{"formula": "Fe0.78Al0.22 (bcc, 12 wt% Al)", "source": "experimental", "saturation magnetisation [T]": 1.45}
{"formula": "Fe4N (film, 5 nm thick polycrystalline film on Si(100), in-plane field, 5 K)", "source": "experimental", "saturation magnetisation [T]": 1.417}
{"formula": "Co68Ni24Zn2P6 (film, electroless deposited recording film)", "source": "experimental", "saturation magnetisation [T]": 0.942}
{"formula": "Fe0.229Ni0.771 (78 wt% Ni, annealed and quenched, 298 K)", "source": "experimental", "saturation magnetisation [T]": 1.07}
{"formula": "ZnO (film, 30 nm thick, inkjet printed, undoped, 298 K)", "source": "experimental", "saturation magnetisation [T]": 0.00628}
{"formula": "Ni", "source": "experimental", "saturation magnetisation [T]": 0.656}
{"formula": "Co0.4Fe0.6 (film, electrodeposited with boron reducer, as deposited)", "source": "experimental", "saturation magnetisation [T]": 2.45}
{"formula": "Ni0.478Fe0.522 (polycrystal, solid solution, composition converted from nominal wt%, annealed in H2 at 1140 C)", "source": "experimental", "saturation magnetisation [T]": 1.55}
{"formula": "Fe0.94Co0.06 (Im-3m, film, bcc, epitaxial on GaAs(001))", "source": "experimental", "saturation magnetisation [T]": 2.199}
{"formula": "Fe62Ni16Si8B14 (amorphous)", "source": "experimental", "saturation magnetisation [T]": 1.3}
{"formula": "Ni3Fe (after superlattice ordering)", "source": "experimental", "saturation magnetisation [T]": 1.13}
{"formula": "Fe0.734Si0.167Al0.099 (along [111])", "source": "experimental", "saturation magnetisation [T]": 1.1}
{"formula": "Fe1.71Co0.29P (hexagonal, metastable phase, Fe:Co 85:15 by weight)", "source": "experimental", "saturation magnetisation [T]": 0.57}
{"formula": "Co (4.21 K)", "source": "experimental", "saturation magnetisation [T]": 1.854}
{"formula": "MgAl0.4Fe1.6O4", "source": "experimental", "saturation magnetisation [T]": 0.054}
{"formula": "NiFe2O4 (film, spinel, 14 um jet vapor deposited film, annealed)", "source": "experimental", "saturation magnetisation [T]": 0.3}
{"formula": "BaCoFe6O11 (Y-type hexaferrite, 298 K)", "source": "experimental", "saturation magnetisation [T]": 0.23}
{"formula": "Fe0.65Co0.35", "source": "experimental", "saturation magnetisation [T]": 2.35}
{"formula": "FePt (L1_0, 298 K)", "source": "experimental", "saturation magnetisation [T]": 1.433}
{"formula": "BaMnZnFe16O27 (W-type, 293 K)", "source": "experimental", "saturation magnetisation [T]": 0.465}
{"formula": "Li0.5Fe2.5O4 (spinel, 300 K)", "source": "experimental", "saturation magnetisation [T]": 0.36}
{"formula": "BaFe12O19 (hexagonal, 300 K)", "source": "experimental", "saturation magnetisation [T]": 0.48}
{"formula": "(MnO)32(ZnO)17(Fe2O3)51 (ceramic, saturation flux density)", "source": "experimental", "saturation magnetisation [T]": 0.425}
{"formula": "Li0.2Zn0.6Fe2.2O4 (ceramic, spinel, over-all value of sintered sample, density 4.72 g/cm3)", "source": "experimental", "saturation magnetisation [T]": 0.284}